When InP (F-43m, zinc blende, 300 K) is measured, the static permittivity is 12.
Researchers measured BaTiO3 (tetragonal 4mm, unclamped (constant stress), in the basal plane) and found that its static permittivity is 2920.
When Ta2O5 is measured, the static permittivity is 20.
When S (typical approximate value) is measured, the static permittivity is 4.